Experimental results

compound, source, Néel temperature [K]
La2CuO4 (close to stoichiometric oxygen), experimental, 325
CeTiO3 (G-type), experimental, 136
DyAlO3, experimental, 3.52
"Fe2O3 (α, rhombohedral, corundum-related)", experimental, 948
CsCuCl3, experimental, 10.65
TbPO4, experimental, 2.27
UN1.73 (body-centred cubic), experimental, 33
NdNiO3 (perovskite), experimental, 200
Pr0.6Ca0.4MnO3 (CE-type; canted below about 40 K), experimental, 170
"BiFeO3 (R3c, rhombohedrally distorted perovskite, G-type)", experimental, 640
FeF2, experimental, 78.3
"NdRu2Al10 (Cmcm, YbFe2Al10 type, zero field, highest of three transitions)", experimental, 2.4
"Er2Ti2O7 (Fd-3m, pyrochlore)", experimental, 1.17
"DyCo2B2 (I4/mmm, ThCr2Si2 type)", experimental, 9.3
Mn0.1Cr0.9Sb, experimental, 673
"CeVO3 (distorted perovskite, V sublattice, onset of weak ferromagnetism)", experimental, 145